{"formula": "GeSe4 (amorphous, 293 K)", "source": "experimental", "density [g/cm³]": 4.372}
{"formula": "NaAlSi2O6 (polycrystal, jadeite, from specific gravity)", "source": "experimental", "density [g/cm³]": 3.33}
{"formula": "NaLiZrSi6O15 (Cmce, zektzerite, calculated from X-ray cell)", "source": "experimental", "density [g/cm³]": 2.8}
{"formula": "Na6K2(Al6Si6O24)(SO4)(H2O)2 (pitiglianoite, directly measured)", "source": "experimental", "density [g/cm³]": 2.37}
{"formula": "Rb2S5 (288 K)", "source": "experimental", "density [g/cm³]": 2.62}
{"formula": "Am", "source": "experimental", "density [g/cm³]": 13.69}
{"formula": "Y (hcp, 300 K)", "source": "experimental", "density [g/cm³]": 4.469}
{"formula": "ScPO4(H2O)2 (P21/c, kolbeckite, calculated from X-ray cell)", "source": "experimental", "density [g/cm³]": 2.344}
{"formula": "BaAlFe11O19 (P63/mmc, powder, magnetoplumbite-type hexagonal, X-ray density, nominal composition)", "source": "experimental", "density [g/cm³]": 5.136}
{"formula": "SiO2 (amorphous, film, grown in oxygen)", "source": "experimental", "density [g/cm³]": 2.23}
{"formula": "Sn (I41/amd, white, 288 K)", "source": "experimental", "density [g/cm³]": 7.29}
{"formula": "Rh (printed as specific gravity)", "source": "experimental", "density [g/cm³]": 12.44}
{"formula": "Cs3AgGe4Se10(H2O)2 (tetragonal, calculated from X-ray cell)", "source": "experimental", "density [g/cm³]": 4.19}
{"formula": "K3Mn2Cl7 (I4/mmm, K3Mn2Cl7 type, tetragonal)", "source": "experimental", "density [g/cm³]": 2.47}
{"formula": "Rb2Cr2O7 (P-1, triclinic, directly measured density, not X-ray)", "source": "experimental", "density [g/cm³]": 3.12}
{"formula": "Al2O3 (R-3c, ruby, lightly Cr-doped)", "source": "experimental", "density [g/cm³]": 3.98}